Q: What heat of adsorption has been measured for W (physisorption on tungsten filament, for Ar)?
A: 8 kJ/mol.

Q: What heat of adsorption has been measured for Rh ((110) face, for CO)?
A: 130 kJ/mol.

Q: What heat of adsorption has been measured for Cu2O ((100) face, low coverage, printed as activation energy, molecular non-activated adsorption, for CO)?
A: 70 kJ/mol.

Q: What heat of adsorption has been measured for Ni (initial heat of chemisorption, for C2H4)?
A: 242.5 kJ/mol.

Q: What heat of adsorption has been measured for SiO2 (initial heat, low coverage, for C5H5N, 473 K)?
A: 95 kJ/mol.

Task: give the experimental result for Pt ((111) face, fcc, approximate average of reported low-coverage values, for H2).
Answer: heat of adsorption 71 kJ/mol

Task: give the experimental result for Ru ((10-10) face, hcp, initial or plateau value at low coverage, for H2).
Answer: heat of adsorption 80 kJ/mol

Q: What heat of adsorption has been measured for Cu (film, polycrystalline film, isosteric, at 50 mV surface potential (lowest coverage measured), for CO, 252.5 to 295.5 K)?
A: 67 kJ/mol.

Task: give the experimental result for Au (very low coverage, uncertainty +54/-11, another experiment gives at least 48, for Fl).
Answer: heat of adsorption 34 kJ/mol

Q: What heat of adsorption has been measured for Fe (for Ar)?
A: 13.4 kJ/mol.

Q: What heat of adsorption has been measured for Ni (for H2)?
A: 96 kJ/mol.

Task: give the experimental result for W (dissociative chemisorption, approximate, for N2).
Answer: heat of adsorption 397 kJ/mol

Task: give the experimental result for Mn (polycrystal, zero coverage limit, for O2, 298 K).
Answer: heat of adsorption 630 kJ/mol

Task: give the experimental result for W (for O2).
Answer: heat of adsorption 815 kJ/mol

Task: give the experimental result for SiO2 (quartz column surface in dry He+O2 stream, trace coverage, for PuO3).
Answer: heat of adsorption 122 kJ/mol

Task: give the experimental result for Ta (film, initial heat, for O2, 300 K).
Answer: heat of adsorption 890 kJ/mol

Task: give the experimental result for Ni (film, initial heat, for O2, 77 K).
Answer: heat of adsorption 315 kJ/mol

Task: give the experimental result for Au (polycrystal, zero coverage limit, for C2H4, 298 K).
Answer: heat of adsorption 87 kJ/mol

Q: What heat of adsorption has been measured for Pd (polycrystal, zero coverage limit, for CO, 298 K)?
A: 180 kJ/mol.

Task: give the experimental result for Au (for Pb).
Answer: heat of adsorption 234 kJ/mol

Task: give the experimental result for Ge (for Xe).
Answer: heat of adsorption 17.2 kJ/mol

Task: give the experimental result for Ta (film, initial heat, polycrystalline evaporated film, for CO).
Answer: heat of adsorption 561 kJ/mol

Task: give the experimental result for Pt (chemisorption, for O2).
Answer: heat of adsorption 280.1 kJ/mol

Task: give the experimental result for CsCl (second-law, tracer amounts, for TcCl4).
Answer: heat of adsorption 75 kJ/mol